Experimental results

Ga3Cs (I-4m2, Ga3Rb type) by measurement -> unit cell a = 6.4 Å
KAlSi3O8 (triclinic K-feldspar, diagenetic, natural) by measurement -> unit cell b = 12.972 Å